Measurements on Tl2Si2S5 (congruent) yield a melting point of 652 °C.
By experiment, one obtains for Ca3SiO5 (alite, incongruent) a melting point of 2150 °C.
By experiment, one obtains for TaF5 a melting point of 96.8 °C.
By experiment, one obtains for GaP (under 30 atm equilibrium vapour pressure) a melting point of 1465 °C.
By experiment, one obtains for XeOF4(SbF5)2 a melting point of 70 °C.
By experiment, one obtains for BeO (hexagonal) a melting point of 2530 °C.
Measurements on AsS yield a melting point of 308.5 °C.
By experiment, one obtains for PF5 a melting point of -94 °C.
By experiment, one obtains for GdCl3 (P63/m) a melting point of 609 °C.
By experiment, one obtains for K3ZrF7 a melting point of 900 °C.
Measurements on Ag2SO4 yield a melting point of 651 °C.
Measurements on Ce2Al22O36 (β-Al2O3 type, in hydrogen) yield a melting point of 1950 °C.
Measurements on Ga4Pd5 yield a melting point of 1010 °C.
By experiment, one obtains for Na2CdI4 (incongruent) a melting point of 371 °C.
Measurements on NO2 (solid) yield a melting point of -9.3 °C.
Measurements on Cu3Au yield a melting point of 925 °C.
By experiment, one obtains for Ba5Al3F19 (congruent) a melting point of 1010 °C.
By experiment, one obtains for Ag0.778Pd0.222 (22 wt% Pd) a melting point of 1070 °C.
By experiment, one obtains for Ba3BiB3O9 (incongruent) a melting point of 827 °C.
Measurements on TlPb2Cl5 yield a melting point of 420 °C.
By experiment, one obtains for K2S2O7 a melting point of 419 °C.
Measurements on N2O3(SO3)2 yield a melting point of 230 °C.
By experiment, one obtains for CaK2SiO4 a melting point of 1631 °C.
By experiment, one obtains for K3V2Cl9 a melting point of 628 °C.
Measurements on Hg (solid, freezing point) yield a melting point of -38.862 °C.
By experiment, one obtains for Tl a melting point of 302 °C.
By experiment, one obtains for U3Sn5 (incongruent) a melting point of 1380 °C.
By experiment, one obtains for TiC (Fm-3m, B1, approximate) a melting point of 3200 °C.
By experiment, one obtains for Ca3N2 a melting point of 1195 °C.
Measurements on TiO2 (at 21.3 kPa) yield a melting point of 1870 °C.
By experiment, one obtains for EuBa2Cu3O7 (incongruent (peritectic decomposition), in air, oxygen content nominal) a melting point of 1040 °C.
Measurements on Fe (rounded to nearest 100 C) yield a melting point of 1500 °C.